Measured properties

composition, source, Knoop hardness [kgf/mm²]
Al2O3 ((0001) face), measured, 2050
C (diamond), measured, 7500